Values from experiment

Experiments find that BaHPO4 (orthorhombic) has a refractive index of 1.635.
Experiment gives AlPO4 (at 600 nm, in the basal plane, 298 K) a refractive index of 1.5243.
Experiments find that MgAl2(SO4)4(H2O)22 (at 589 nm, pickeringite, monoclinic, least principal value) has a refractive index of 1.476.
Experiment gives Mn3AsO4(OH)4 (Pnma, at 589 nm, flinkite, greatest principal value) a refractive index of 1.834.
Experiments find that SrTiO3 (at 656.3 nm, 294 K) has a refractive index of 2.3788.
Experiment gives LiAl(SiO3)2 (at 589 nm, γ, middle principal value) a refractive index of 1.516.
Experiments find that ZnGeP2 (I-42d, at 640 nm, along c) has a refractive index of 3.5802.
Experiment gives Ge (3-12 um wavelength range) a refractive index of 4.
Experiment gives HgS (at 623.9 nm, cinnabar, along c) a refractive index of 3.205.
Experiments find that Au (film, at 10000 nm, thick annealed film) has a refractive index of 7.41.
Experiments find that AlF3 (average index) has a refractive index of 1.38.
Experiments find that SrSO4 (at 589 nm, celestine, middle principal value, 293 K) has a refractive index of 1.6237.
Experiments find that PbSe (at 124 nm) has a refractive index of 0.68.
Experiments find that FeSO4(H2O) (C2/c, at 589 nm, szomolnokite, least principal value) has a refractive index of 1.591.
Experiments find that Al2O3 (R-3c, at 589 nm, corundum, sapphire gem, in the basal plane) has a refractive index of 1.773.
Experiments find that TlAl(SO4)2(H2O)12 (at 589 nm) has a refractive index of 1.488.
Experiment gives Mg2CO3(OH)2(H2O)3 (C2, at 589 nm, artinite, least principal value) a refractive index of 1.488.
Experiment gives ZnCO3 (R-3c, at 656 nm, smithsonite, natural, about 1 wt% Fe, Mg, Ca oxides, along c) a refractive index of 1.619.
Experiments find that Na2HAsO4(H2O)12 (at 671 nm, greatest principal value) has a refractive index of 1.448.
Experiment gives SiO2 (amorphous, at 700 nm, silica glass) a refractive index of 1.455.
Experiment gives NH4Nd(SeO4)2 (at 589 nm, greatest principal value) a refractive index of 1.703.
Experiments find that SbTaO4 (at 589 nm, stibiotantalite, middle principal value) has a refractive index of 2.383.
Experiment gives PbFe3H(AsO4)2(OH)6 (at 589 nm, along c) a refractive index of 1.955.
Experiment gives Fe2(AsO4)(SO4)(OH)(H2O)5 (P21/c, at 589 nm, sarmientite, least principal value) a refractive index of 1.628.